Measured properties

| compound | refractive index, experimental |
|---|---|
| HgS (at 620 nm, cinnabar, along c) | 3.256 |
| HgS (at 589 nm, α, in the basal plane, 298 K) | 2.854 |
| Al2O3 (at 532 nm) | 1.772 |
| NiSO4(H2O)6 (at 431 nm, α, in the basal plane) | 1.5228 |
| Cr2O3 (hexagonal) | 2.55 |
| ZrSiO4 (at 589 nm, zircon, along c, 298 K) | 1.968 |
| CaSn(BO3)2 (R-3, at 589 nm, nordenskiöldine, dolomite type, natural mineral, in the basal plane) | 1.778 |
| (NH4)5(NO3)3(SO4) (at 589 nm, greatest principal value) | 1.552 |
| CaF2 (at 4300 nm, Kodak Irtran 3) | 1.407 |
| FeO(OH) (Cmcm, at 589 nm, lepidocrocite (γ), middle principal value) | 2.2 |
| Na2Fe2Al(PO4)3 (P21/c, at 589 nm, wyllieite, natural mineral with minor Mn, Mg, Ca, greatest principal value) | 1.696 |
| Al3(OH)3(PO4)2(H2O)5 (Pnma, at 589 nm, wavellite, natural, Trenice, middle principal value) | 1.526 |
| K2Mg(SO4)2(H2O)6 (at 589 nm, picromerite, middle principal value) | 1.4629 |
| MoO3 (at 589 nm, greatest principal value) | 2.37 |
| BaSO4 (Pnma, at 486 nm, baryte, least principal value, 291 K) | 1.6427 |
| AgGaSe2 (I-42d, at 10600 nm, chalcopyrite, in the basal plane) | 2.59 |
| Y2O3 (film, at 9000 nm, electron-beam evaporated) | 1.69 |
| Ge (at 10600 nm) | 4.0038 |
| NH4NO3 (Pmmn, at 502 nm, orthorhombic, stable -18 to 32 C, greatest principal value) | 1.6494 |
| SrSO4 (at 589 nm, celestite, middle principal value, 298 K) | 1.624 |
| Na8Al6Si6O24SO4 (at 589 nm, nosean, approximate) | 1.495 |
| MgCl2(H2O)6 (at 589 nm, bischofite) | 1.5 |
| NH4HS (at 589 nm) | 1.74 |
| Rb2UO2(SO4)2(H2O)2 (at 589 nm, greatest principal value) | 1.605 |
| Se (at 1150 nm, γ, hexagonal, along c, 296 K) | 3.573 |
| MgSO4(H2O)5 (at 589 nm, middle principal value) | 1.492 |
| PbS (at 589 nm) | 3.9 |
| Ge (near bandgap wavelength, 298 K) | 4 |
| Al2O3 (sapphire) | 1.7 |
| (Pb3MgNb2O9)0.20667(PbTiO3)0.38 (at 587.6 nm, along c, 298 K) | 2.625 |
| CsI (emission peak 550 nm) | 1.79 |
| YAlO3 | 1.95 |